Reported measurements

Gd (α, 298 K) by measurement -> heat capacity 8.859 cal/(mol K)
CrN (293 K) by measurement -> heat capacity 10.98 cal/(mol K)
MnF2 (298 K) by measurement -> heat capacity 16.24 cal/(mol K)
SnO (298 K) by measurement -> heat capacity 10.6 cal/(mol K)
NaPO3 (290 to 317 K) by measurement -> heat capacity 22.1 cal/(mol K)
Li2SO4(H2O) (298 K) by measurement -> heat capacity 36.11 cal/(mol K)
Nd2Te3 (298 K) by measurement -> heat capacity 31.726 cal/(mol K)
PbTe (298 K) by measurement -> heat capacity 12.082 cal/(mol K)
FeSi2.33 (α-lebeanite, 298 K) by measurement -> heat capacity 17.62 cal/(mol K)
AgI (301.37 K) by measurement -> heat capacity 13.64 cal/(mol K)
SrBr2(H2O)6 (mean over temperature range, 276 to 327 K) by measurement -> heat capacity 82.1 cal/(mol K)
SiO2 (quartz, rounded value at ordinary temperatures, 298 K) by measurement -> heat capacity 10 cal/(mol K)